Experimental results

Task: give the experimental result for MnTe (P63/mmc, NiAs type).
Answer: unit cell a = 4.12 Å, c = 6.69 Å

Task: give the experimental result for Ca5(PO4)3Cl (apatite).
Answer: unit cell a = 9.629 Å, c = 6.777 Å

Q: What unit cell has been measured for LiInO2 (tetragonal α-LiFeO2 structure)?
A: a = 4.3 Å, c = 9.32 Å.

Q: What unit cell has been measured for Cs0.4Cu0.4Fe1.6F6 (hexagonal tungsten bronze)?
A: a = 7.458 Å, c = 7.589 Å.